Values from experiment

By experiment, one obtains for Tm (polycrystalline or average) a Curie-Weiss temperature of 2.3 K.
Measurements on Ag0.906Mn0.094 (approximate high-temperature Curie-Weiss fit, 423 to 923 K) yield a Curie-Weiss temperature of 51 K.